Laboratory data

PrNi2 (for Pr) | experimental | effective paramagnetic moment 3.57 μB
LaAlO3 (dilute Fe(III) on Al site, extrapolated to infinite dilution, for Fe) | experimental | effective paramagnetic moment 6 μB
PrNi2As2 (LT, for Pr) | experimental | effective paramagnetic moment 3.4 μB
HoCo2Si2 (I4/mmm, for Ho) | experimental | effective paramagnetic moment 10.7 μB
La0.9Sr1.1CoO4 (powder, K2NiF4 type, Curie-Weiss fit above 600 K, for Co) | experimental | effective paramagnetic moment 4.17 μB
GdCo4B (for Co) | experimental | effective paramagnetic moment 2.31 μB
MnZn3 (Pm-3m, Cu3Au type (L1_2), cubic, Curie-Weiss fit above 200 K, for Mn) | experimental | effective paramagnetic moment 3.7 μB
VCl2 (P-3m1, CdI2 type, for V, 300 K) | experimental | effective paramagnetic moment 2.41 μB